By experiment, one obtains for P (black phosphorus (phosphorene), few-layer flake, flat-band barrier, with Co) a Schottky barrier for holes of 200 meV.
By experiment, one obtains for MoTe2 (few-layer flake, back-gated transistor contact, with Pt) a Schottky barrier for holes of 40 meV.